compound	unit cell (measured)
IrS2 (powder, marcasite-related, Pnam setting)	a = 19.791 Å, b = 5.624 Å, c = 3.567 Å
TaN (P-6m2, WC type, prepared at high pressure)	c = 2.88 Å
K3Na(SO4)2 (glaserite)	a = 5.68 Å, c = 7.309 Å
NiB (CrB type)	a = 2.925 Å, b = 7.396 Å, c = 2.966 Å
PbTi3O7 (monoclinic)	a = 10.732 Å, b = 3.812 Å, c = 6.578 Å
VC (Fm-3m)	a = 4.163 Å
CaAl18(PO4)12(OH)20(H2O)28 (matulaite)	a = 20.4 Å, b = 16.7 Å, c = 10.6 Å
MnGeO3 (R-3, ilmenite, high-pressure phase)	a = 5.015 Å
Eu3Sr4Na3(PO4)6F2 (P63/m, apatite)	a = 9.557 Å, c = 7.041 Å
K2CrF5 (K2FeF5 type)	a = 19.6 Å, b = 12.84 Å, c = 7.37 Å
Ru (hexagonal)	a = 2.698 Å
KAlF4 (P4/mmm, tetragonal)	a = 3.55 Å, c = 6.139 Å